Measured properties

Experiments find that CuInS2 (5.3e+12 carriers per cm³, n-type, compensated, maximum of mobility versus temperature, 295 K) has an electron mobility of 170 cm²/(V s).
Experiment gives Ga2O3 (5.7e+18 carriers per cm³, β, optical mobility from plasma broadening, taking m*=0.28; n-type, Sn-doped, along b) an electron mobility of 56 cm²/(V s).
Experiments find that CeB6 (ceramic, hot-pressed, zero porosity, single-band model, Hall, 298 K) has an electron mobility of 14.2 cm²/(V s).
Experiments find that InN (film, 5e+19 carriers per cm³, n-type, MOVPE-grown, Hall) has an electron mobility of 700 cm²/(V s).
Experiment gives ZnO (P63mc, wurtzite, highest reported value, Hall, 300 K) an electron mobility of 200 cm²/(V s).
Experiments find that Si (n-type, doped, majority carrier, 298 K) has an electron mobility of 800 cm²/(V s).
Experiments find that WO3 (nearly stoichiometric, Hall, 298 K) has an electron mobility of 10 cm²/(V s).
Experiment gives GaN an electron mobility of 1400 cm²/(V s).